Measured properties

Measurements on TeO2 (tetragonal 422) yield an elastic constant C11 of 56 GPa.
Measurements on NaNO3 (nitratine, 298 K) yield an elastic constant C11 of 54.6 GPa.
By experiment, one obtains for Al2O3 (trigonal, 298 K) an elastic constant C11 of 495 GPa.
By experiment, one obtains for (NH4)2BeF4 (190 K) an elastic constant C11 of 39.48 GPa.
By experiment, one obtains for Zn (hexagonal, 450 K) an elastic constant C11 of 151.38 GPa.
Measurements on Ag0.98Au0.02 (294 K) yield an elastic constant C11 of 124.2 GPa.
By experiment, one obtains for Al2O3 (R-3c, corundum, 298 K) an elastic constant C11 of 498 GPa.
By experiment, one obtains for BaSO4 (barite, 298 K) an elastic constant C11 of 89.41 GPa.
By experiment, one obtains for RbBr (220 K) an elastic constant C11 of 33.69 GPa.
Measurements on Fe (293 K) yield an elastic constant C11 of 233 GPa.
Measurements on MgSiO3 (perovskite, 295 K) yield an elastic constant C11 of 520 GPa.
Measurements on InSb yield an elastic constant C11 of 66.52 GPa.
By experiment, one obtains for Pb (298 K) an elastic constant C11 of 48.8 GPa.
By experiment, one obtains for SmS (Fm-3m, cubic) an elastic constant C11 of 120 GPa.
Measurements on BaF2 (293 K) yield an elastic constant C11 of 90.7 GPa.
Measurements on Na0.47Ca0.53Al1.53Si2.47O8 (plagioclase, twinned natural crystal, treated as monoclinic) yield an elastic constant C11 of 97 GPa.
By experiment, one obtains for LiTaO3 an elastic constant C11 of 232.8 GPa.
By experiment, one obtains for SiO2 (amorphous, fused silica) an elastic constant C11 of 77.9 GPa.
Measurements on NiAl (B2, 1273 K) yield an elastic constant C11 of 182 GPa.
Measurements on MgO(Al2O3)3.5 (spinel, 293 K) yield an elastic constant C11 of 300.5 GPa.
By experiment, one obtains for Au (extrapolated to 0 K, 0 K) an elastic constant C11 of 201.6 GPa.
By experiment, one obtains for MnF2 (P42/mnm, rutile) an elastic constant C11 of 103 GPa.
Measurements on AgCl (80 K) yield an elastic constant C11 of 72.8 GPa.
By experiment, one obtains for RbF (Fm-3m, NaCl structure, adiabatic, extrapolated to 0 K, 0 K) an elastic constant C11 of 65.27 GPa.
Measurements on CsBr (adiabatic, 298 K) yield an elastic constant C11 of 30 GPa.
By experiment, one obtains for Be (hexagonal, 298 K) an elastic constant C11 of 292 GPa.
By experiment, one obtains for BaF2 (cubic, 298 K) an elastic constant C11 of 91.99 GPa.
By experiment, one obtains for Al (fcc) an elastic constant C11 of 107.3 GPa.
By experiment, one obtains for BaO (Fm-3m, rock salt, 298 K) an elastic constant C11 of 126.14 GPa.
By experiment, one obtains for NaCl (adiabatic, 300 K) an elastic constant C11 of 49 GPa.
By experiment, one obtains for B6La an elastic constant C11 of 453 GPa.
Measurements on LiTaO3 (trigonal, 298 K) yield an elastic constant C11 of 233 GPa.